Experimental results

Experiment gives Zr0.875Sn0.25Ti0.875O4 (ceramic, microwave, about 10 GHz) a static permittivity of 38.

Experiment gives Er2BaZnO5 (ceramic, at 9.9 GHz) a static permittivity of 16.3.

Experiments find that AlN (typical substrate material) has a static permittivity of 8.7.

Experiments find that GaN (α) has a static permittivity of 9.5.

Experiment gives BaTiO3 (ceramic, 3D printed by DLP, sintered) a static permittivity of 1350.

Experiment gives PbZr0.85Ti0.15O3 (ceramic, doped with 1 mol% Nb2O5) a static permittivity of 330.

Experiments find that Pb(Mg0.2233Nb0.4467Ti0.33)O3 (at 1 kHz, along [111], 298 K) has a static permittivity of 910.

Experiment gives Al6Si2O13 (ceramic, mullite) a static permittivity of 6.4.